{"formula": "SiO2 (low quartz, synthetic, colorless, 298 K)", "source": "experimental", "unit cell": "a = 4.913 Å, c = 5.405 Å"}
{"formula": "K(Ga0.5Na0.5)F3 (perovskite-type)", "source": "experimental", "unit cell": "a = 8.246 Å"}
{"formula": "SbSI (orthorhombic, ferroelectric)", "source": "experimental", "unit cell": "a = 8.525 Å, b = 10.137 Å, c = 4.097 Å"}
{"formula": "TiC0.50 (298 K)", "source": "experimental", "unit cell": "a = 4.298 Å"}
{"formula": "YBa2Cu3O6.59 (film, c-oriented on MgO, oxygen content inferred from c)", "source": "experimental", "unit cell": "c = 11.75 Å"}
{"formula": "PdSe2 (orthorhombic, deformed pyrite type)", "source": "experimental", "unit cell": "a = 5.72 Å"}
{"formula": "PbO (massicot)", "source": "experimental", "unit cell": "a = 5.893 Å, b = 5.49 Å, c = 4.753 Å"}
{"formula": "Fe2TiO5 (monoclinic, V3O5 type)", "source": "experimental", "unit cell": "a = 10.101 Å, b = 5.037 Å, c = 7.024 Å"}
{"formula": "Al3Mn (orthorhombic)", "source": "experimental", "unit cell": "a = 12.6 Å, b = 12.4 Å, c = 14.8 Å"}
{"formula": "Ru (powder, 293 K)", "source": "experimental", "unit cell": "a = 2.706 Å, c = 4.28 Å"}
{"formula": "Li3Sb (Fm-3m, β, BiF3 type, low-temperature phase, below 923 K)", "source": "experimental", "unit cell": "a = 6.572 Å"}
{"formula": "Ti2Cd (I4/mmm, C11b)", "source": "experimental", "unit cell": "a = 2.865 Å"}
{"formula": "HfRe2 (P63/mmc, C14)", "source": "experimental", "unit cell": "a = 5.254 Å, c = 8.6 Å"}
{"formula": "Se4S2N4(AsF6)2 (243 K)", "source": "experimental", "unit cell": "a = 10.358 Å, b = 16.002 Å, c = 9.748 Å"}
{"formula": "Bi24Ti2O40 (I23, powder, γ-Bi2O3-like (bcc), oxygen content 40-δ)", "source": "experimental", "unit cell": "a = 10.202 Å"}
{"formula": "Na2.5K0.2Mg3.1Ca4.9Si117.2Al18.8O272(H2O)93 (gottardiite (NES))", "source": "experimental", "unit cell": "a = 13.698 Å, b = 25.213 Å, c = 22.66 Å"}